Measured properties

[experimental] Al2O3 (ceramic, low porosity, density 3.90 g/cm3): Young's modulus = 410 GPa
[experimental] Al2O3 (ceramic, sintered, 3-7% porosity): Young's modulus = 365 GPa
[experimental] B4C (whiskers): Young's modulus = 490 GPa
[experimental] ZrB2 (ceramic, hot-pressed, approximate, 1473 K): Young's modulus = 450 GPa